Experimental results

| composition | elastic constant C12 [GPa], measured |
|---|---|
| Ir (cubic, adiabatic, 298 K) | 260 |
| KAlSi3O8 (monoclinic, monoclinic, unique axis along z) | 26 |
| Cr2O3 (eskolaite, 298 K) | 148 |
| LiF (adiabatic, 300 K) | 42 |
| BaF2 (300 K) | 42 |
| InSb (F-43m, zincblende, 298 K) | 37 |
| LiCl (Fm-3m, B1, adiabatic, 298 K) | 23 |
| Gd3Sc2Ga3O12 | 102 |
| CsCl (Pm-3m, cesium chloride) | 9.2 |
| AlN | 148 |
| Si (cubic) | 64 |
| Al2O3 (trigonal (rhombohedral)) | 163 |
| In (tetragonal) | 40 |
| Pb0.71Sn0.29Te (Fm-3m, NaCl structure, 298 K) | 1.4 |
| Ba2NaNb5O15 (orthorhombic, constant electric field) | 104 |
| NaAlSi3O8 (low albite, x2 parallel to b, x1 perpendicular to b and c) | 34 |